Measured properties

- AgBr (indirect): band gap (measured) 2.71 eV